formula, source, unit cell
(NH4)Ga2Mn(PO4)3(H2O)2 (monoclinic), measured, "a = 13.543 Å, b = 10.23 Å, c = 8.894 Å"
"BaCuSi4O10 (Han blue, tetragonal)", measured, "a = 7.44 Å, c = 16.11 Å"
InSnCo3S2 (rhombohedral), measured, a = 5.32 Å
YBa2Cu3O7, measured, "a = 3.825 Å, b = 3.887 Å, c = 11.662 Å"
"LaCo13 (Fm-3c, D2_3)", measured, a = 11.344 Å
"KNiF3 (perovskite, cubic or pseudocubic cell)", measured, a = 4.012 Å
"(NH4)2SeCl6 (Fm-3m, antifluorite structure)", measured, a = 9.962 Å
K2Hg3Ge2S8 (orthorhombic), measured, c = 8.287 Å